Values from experiment

composition	magnetic order (measured)
La0.7Sr0.3MnO3 (R-3c, rhombohedral)	ferromagnetic
UPd2Al3 (coexists with superconductivity below Tc)	antiferromagnetic
Mn3Sn (hexagonal, non-collinear 120 degree antichiral)	antiferromagnetic
TbH2 (cubic)	antiferromagnetic
NdFe4Sb12 (filled skutterudite)	ferromagnetic
NdMn2O5 (Pbam)	antiferromagnetic
CeSb (Fm-3m, NaCl type, low-temperature phase AFIA, zero field)	antiferromagnetic
La0.6Sr0.4FeO3 (G-type)	antiferromagnetic